Laboratory data

Researchers measured Al (polycrystal, d.c., drawn waveguide metal) and found that its resistivity is 2.9 μΩ cm.
When Ca12Al14O32 (C12A7 electride, conductivity, floating-zone crystal, electron-doped, 298 K) is measured, the resistivity is 1230 μΩ cm.
When HfSi2 (film, typical polycrystalline film, 100-300 nm thick) is measured, the resistivity is 70 μΩ cm.
When GdBa2Cu3O7 (film, normal state, c-axis oriented film on YSZ-buffered sapphire, in the basal plane, 100 K) is measured, the resistivity is 66 μΩ cm.
When Au (Fm-3m, fcc, 273 K) is measured, the resistivity is 2.032 μΩ cm.
When Cu0.71Zn0.29 (polycrystal, annealed brass, nominal 70 Cu 30 Zn, 90 K) is measured, the resistivity is 4.2 μΩ cm.
Researchers measured Dy (polycrystal, 1473.2 K) and found that its resistivity is 184 μΩ cm.
When Zn (electrical conductivity, 293 K) is measured, the resistivity is 5.942 μΩ cm.
Researchers measured CuMg2 and found that its resistivity is 9 μΩ cm.
When Al (fcc, 293 K) is measured, the resistivity is 2.82 μΩ cm.
When Po (ideal, residual resistivity subtracted, 295 K) is measured, the resistivity is 46 μΩ cm.
Researchers measured CrB (293 K) and found that its resistivity is 69 μΩ cm.